Sb2Os is a narrow-gap material. Its band gap is 0.2 eV. What is the band gap of W3Os? It has none, as it is a metal.